| Material | Eg (eV) |
|---|---|
| cesium titanium(IV) iodide (Cs₂TiI₆) | 1.02 |
| caesium chloride (CsCl) | 8.3 |